As measured, U0.84Nb0.16 (α'' (monoclinic martensite), unique axis c, gamma = 93.9 deg; Nb content approximate) is found to have a unit cell of a = 5.84 Å, b = 5.71 Å, c = 4.96 Å. As measured, UTl3 (Pm-3m, AuCu3 type, given as U-U distance) is found to have a unit cell of a = 4.67 Å. As measured, Ba4Gd6Si6O24(OH)2 (apatite, hydrothermally synthesized) is found to have a unit cell of a = 9.72 Å, c = 7.03 Å. YBa2Cu3O7 (film, orthorhombic perovskite, oxygen-deficient O7-x, x not stated; sputtered on Si at 650 C, 298 K) was studied experimentally, and its unit cell equals a = 3.85 Å, b = 3.89 Å, c = 11.66 Å. TaN (powder, hexagonal, CoSn type) was studied experimentally, and its unit cell equals a = 5.2 Å, c = 2.91 Å. Eu0.90B6 (Pm-3m, CaB6 type) was studied experimentally, and its unit cell equals a = 4.18 Å. As measured, Y (hcp) is found to have a unit cell of a = 3.64 Å, c = 5.74 Å. As measured, Mg2Tl (P-62m, powder, Fe2P type) is found to have a unit cell of a = 8.08 Å, c = 3.68 Å. NaCaBeSi2O6F (leucophanite) was studied experimentally, and its unit cell equals a = 7.38 Å, c = 9.96 Å. Ta0.28B0.72 (P6/mmm, AlB2 type, high-boron composition of TaB2 phase) was studied experimentally, and its unit cell equals c = 3.29 Å. As measured, Sn4Pd is found to have a unit cell of a = 6.38 Å, b = 6.41 Å, c = 11.47 Å. As measured, N (α, cubic, 20 K) is found to have a unit cell of a = 5.66 Å. MnO2 (ramsdellite) was studied experimentally, and its unit cell equals a = 9.37 Å, c = 4.47 Å. As measured, MnCO3 (R-3c, calcite type) is found to have a unit cell of a = 4.77 Å, c = 15.63 Å. Mg1.65V1.35O4 (Fd-3m, spinel) was studied experimentally, and its unit cell equals a = 8.39 Å. AgCs2Co(NO2)6 (Fm-3, K3Co(NO2)6 type) was studied experimentally, and its unit cell equals a = 10.62 Å.